Laboratory data

## BeO (alpha, 1400 K)
Experimental results
work function: 4.7 eV

## Au ((110) face, recommended literature value)
Experimental results
work function: 5.16 eV

## Li (polycrystal, not well substantiated)
Experimental results
work function: 2.9 eV

## W ((119) face)
Experimental results
work function: 4.56 eV

## AlSb ((110) face, p-type, cleaved facet)
Experimental results
work function: 4.86 eV

## K (bcc)
Experimental results
work function: 2.3 eV

## Ba (bcc)
Experimental results
work function: 2.5 eV

## Cd
Experimental results
work function: 4.17 eV

## CrB2 (1700 to 1900 K)
Experimental results
work function: 3.36 eV

## Ti
Experimental results
work function: 4.14 eV

## Pd (Fm-3m, fcc, thermal work function)
Experimental results
work function: 4.99 eV

## La
Experimental results
work function: 3.2 eV